Experimental results

[measured] Fe(NH4)(SO4)2(H2O)12 (for Fe): effective paramagnetic moment = 5.9 μB